Experimental results

V2F5 (temperature-dependent effective moment, for V, 77 K) by measurement -> effective paramagnetic moment 2.3 μB
PuP (for Pu) by measurement -> effective paramagnetic moment 1.1 μB